Laboratory data

LiF (at 1529.5 nm, 293 K) was studied experimentally, and its refractive index equals 1.383.
KNbO3 (at 488 nm, along b) was studied experimentally, and its refractive index equals 2.2275.
LiB3O5 (Pna21, at 589.3 nm, least principal value) was studied experimentally, and its refractive index equals 1.576.
Si (at 826.6 nm) was studied experimentally, and its refractive index equals 3.673.
As measured, Pt(NH3)4Cl4 (middle principal value) is found to have a refractive index of 1.745.
As40.7S59.3 (amorphous, film, at 632.8 nm, unexposed film) was studied experimentally, and its refractive index equals 2.46.
KTeF5(H2O) (at 589 nm, greatest principal value) was studied experimentally, and its refractive index equals 1.46.
SiO2 (amorphous, at 1470 nm, 744 K) was studied experimentally, and its refractive index equals 1.4503.
LiNb0.19Ta0.81O3 (at 900 nm, along c, 293 K) was studied experimentally, and its refractive index equals 2.1553.
As measured, LiNbO3 (at 532 nm, along c, 297.65 K) is found to have a refractive index of 2.2355.
NaTh2(PO4)3 (Cc, white light, middle principal value, 297 K) was studied experimentally, and its refractive index equals 1.73.
As measured, SrAl3(PO4)2(OH)5(H2O) (R-3m, at 589 nm, goyazite, natural, Brazil, along c) is found to have a refractive index of 1.6387.
As2Se3 (amorphous, at 3000 nm) was studied experimentally, and its refractive index equals 2.83.
As measured, KH2PO4 (at 600 nm, absolute, relative to vacuum, along c, 297.95 K) is found to have a refractive index of 1.4683.
As measured, KIO3 (at 500 nm, triclinic, middle principal value) is found to have a refractive index of 1.828.
Se (at 10600 nm, trigonal (point group 32), in the basal plane, 296 K) was studied experimentally, and its refractive index equals 2.64.